Laboratory data

Experiment gives Ba2MgCl6 (at 589 nm, greatest principal value) a refractive index of 1.726.
Experiment gives NH4Al(SO4)2(H2O)12 (at 589 nm, alum, 288 to 294 K) a refractive index of 1.4594.
Experiment gives MgAl2O4 (Fd-3m, at 589 nm, spinel, approximate average for gem material) a refractive index of 1.72.
Experiments find that KMg3AlSi3O10(OH)2 (at 589 nm, phlogopite, natural crystal, near-ideal composition, least principal value) has a refractive index of 1.535.
Experiment gives ZnS (at 589 nm, blende) a refractive index of 2.37.
Experiment gives Ce2S3 (polycrystal, little dispersion between 1 and 13 um; cast, sulfurized red insulating form) a refractive index of 2.5.
Experiments find that (NH4)2MgH2(PO4)2(H2O)4 (Pbca, at 589 nm, schertelite, least principal value) has a refractive index of 1.508.
Experiment gives Al2SiO5 (at 589 nm, andalusite, single value for birefringent crystal) a refractive index of 1.64.
Experiments find that K2Pb2Si2O7 (at 589 nm, hexagonal, along c) has a refractive index of 1.72.
Experiments find that Ba2NaNb5O15 (at 589 nm, single reading) has a refractive index of 2.31.
Experiments find that SiO2 (at 589 nm, coesite-like, greatest principal value) has a refractive index of 1.599.
Experiments find that LiB3O5 (Pna21, at 404.7 nm, least principal value) has a refractive index of 1.5907.
Experiments find that KNbO3 (at 1064.2 nm, along b) has a refractive index of 2.1196.
Experiments find that InAs (F-43m, zincblende, at photon energy near the band gap, 298 K) has a refractive index of 3.5.
Experiment gives GaAs (at 700 nm) a refractive index of 3.8.
Experiments find that C (Fd-3m, at 226.5 nm, diamond, natural type IIa) has a refractive index of 2.7151.
Experiments find that LiNbO3 (at 1060 nm, in the basal plane, 293 K) has a refractive index of 2.23.
Experiment gives Ca8H2(PO4)6(H2O)5 (at 589 nm, octacalcium phosphate, least principal value) a refractive index of 1.576.
Experiment gives Mg3Ce2(NO3)12(H2O)24 (at 589 nm, greatest principal value) a refractive index of 1.5249.
Experiments find that Tl2Mn(SeO4)2(H2O)6 (at 589 nm, middle principal value) has a refractive index of 1.6439.
Experiments find that LiTaO3 (at 488 nm) has a refractive index of 2.227.
Experiment gives CaSiO3 (at 589 nm, β-wollastonite, greatest principal value) a refractive index of 1.631.
Experiments find that SiO2 (at 589 nm, tridymite, single tabulated index) has a refractive index of 1.47.
Experiments find that KFe(SO4)2 (C2/m, at 589 nm, yavapaiite, middle principal value) has a refractive index of 1.684.
Experiment gives LiNbO3 (at 633 nm, trigonal 3m, in the basal plane) a refractive index of 2.286.
Experiment gives Mn2SiO4 (at 589 nm, tephroite, middle principal value) a refractive index of 1.8038.
Experiments find that CaF2 (at 589 nm, fluorite) has a refractive index of 1.433.
Experiment gives AlO(OH) (at 589 nm, boehmite, middle principal value) a refractive index of 1.645.
Experiments find that CaSO4 (at 589 nm, anhydrite, least principal value, 298 K) has a refractive index of 1.569.
Experiments find that Se (A8 type, in the basal plane) has a refractive index of 3.
Experiment gives SiO2 (quartz, visible spectrum, relative to air) a refractive index of 1.54.
Experiment gives MgO (mid-range infrared, rounded) a refractive index of 1.65.